- MoB2 (hexagonal, incongruent): melting point (measured) 2747 K
- CoSbTe (incongruent (peritectic), approximate): melting point (measured) 1200 K